Experiment gives K2Cr2O7 a heat of fusion of 8.77 kcal/mol.
Experiments find that K2SO4 has a heat of fusion of 9.06 kcal/mol.
Experiments find that Hf(BH4)4 has a heat of fusion of 2.85 kcal/mol.
Experiments find that Ca (β) has a heat of fusion of 2.2 kcal/mol.
Experiment gives RbF a heat of fusion of 6.15 kcal/mol.
Experiments find that Al2O3 (α) has a heat of fusion of 28 kcal/mol.
Experiment gives HBr (solid) a heat of fusion of 0.6 kcal/mol.
Experiment gives Mg a heat of fusion of 2.1 kcal/mol.
Experiment gives YbSn3 (Pm-3m, AuCu3 type) a heat of fusion of 15.3 kcal/mol.
Experiment gives Sm a heat of fusion of 2.1 kcal/mol.
Experiment gives ZnCl2 a heat of fusion of 2.4 kcal/mol.
Experiment gives P4O10 (I) a heat of fusion of 11.5 kcal/mol.